Reported measurements

By experiment, one obtains for Sr9Mg(PO4)6(PO3(OH)) (R3c, strontiowhitlockite) a unit cell of a = 10.64 Å, c = 39.54 Å. Measurements on CaMg(SiO3)2 (diopside, 298 K) yield a unit cell of a = 9.74 Å, b = 8.92 Å, c = 5.25 Å. Measurements on Ba(Ni0.5W0.5)O3 (Fm-3m, (NH4)3FeF6 type) yield a unit cell of a = 8.07 Å. Measurements on Fe3Th7 yield a unit cell of a = 9.82 Å, c = 6.21 Å. By experiment, one obtains for SrSnO3 a unit cell of a = 4.03 Å. Measurements on La2CuO4 (I4/mmm, tetragonal, tetragonal approximation of orthorhombic structure) yield a unit cell of a = 3.81 Å, c = 13.15 Å. Measurements on PrCo4BH2.5 (P6/mmm, CeCo4B type, 298 K) yield a unit cell of a = 5.24 Å, c = 7.1 Å. Measurements on PbBi2Nb2O9 (Aurivillius n=2, orthorhombic) yield a unit cell of a = 5.5 Å, b = 5.49 Å, c = 25.51 Å. Measurements on ErNiAl4 (YNiAl4 type) yield a unit cell of a = 4.04 Å, b = 15.08 Å, c = 6.63 Å. By experiment, one obtains for Na2C60 (Pa-3, sc) a unit cell of a = 14.19 Å. By experiment, one obtains for NiAs2 (orthorhombic, polymorph with a = 5.752 A) a unit cell of c = 11.42 Å. Measurements on K2SiF6 (J1_1 (K2PtCl6 type)) yield a unit cell of a = 8.19 Å. By experiment, one obtains for HgS (cubic) a unit cell of a = 5.85 Å. Measurements on Sr3(PO4)2 yield a unit cell of a = 5.39 Å, c = 19.79 Å. By experiment, one obtains for Ta0.60W0.40 (Im-3m, A2 (bcc)) a unit cell of a = 3.24 Å. By experiment, one obtains for PrNi4B (P6/mmm, 298 K) a unit cell of a = 5.07 Å. Measurements on SnS2 (P-3m1, CdI2 type) yield a unit cell of a = 3.63 Å. Measurements on ReAl12 (Im-3, WAl12 type) yield a unit cell of a = 7.53 Å. Measurements on Pu (Im-3m, ε, from linear fit to measured data, 749 K) yield a unit cell of a = 3.63 Å. By experiment, one obtains for LiBeAs (P4/nmm, ZrSiS type) a unit cell of a = 3.75 Å, c = 6.22 Å. By experiment, one obtains for Mg1.93Mn1.07BO5 (ludwigite) a unit cell of a = 9.2 Å, b = 12.53 Å, c = 2.99 Å. By experiment, one obtains for Pu5Rh4 a unit cell of a = 7.28 Å, b = 14.33 Å, c = 7.42 Å. Measurements on (NO)Hf(NO3)5 (I41/a, 153 K) yield a unit cell of a = 13.66 Å, c = 25.48 Å. Measurements on LiAl(PO4)(OH) (montebrasite, C-centred triclinic cell) yield a unit cell of a = 6.71 Å, b = 7.71 Å, c = 7.02 Å.